Gap
- osmium sesquisilicide: 2.3 eV
- OsZrP: 0 eV